Measured properties

Task: give the experimental result for Rb.
Answer: work function 2.18 eV

Task: give the experimental result for Ir ((111) face).
Answer: work function 5.7 eV

Task: give the experimental result for HfO2 (film, coating on metal, extrapolated to 0 K from linear high-temperature fit).
Answer: work function 2.82 eV

Q: What work function has been measured for Bi (value at 0 K)?
A: 4.6 eV.

Task: give the experimental result for Au (film, evaporated film).
Answer: work function 5.45 eV

Q: What work function has been measured for Mo (Richardson plot, A = 60.2 A/cm2/K2)?
A: 4.44 eV.

Q: What work function has been measured for Nb (polycrystal, Richardson value with fitted prefactor)?
A: 4.2 eV.

Q: What work function has been measured for Al (polycrystal)?
A: 4.39 eV.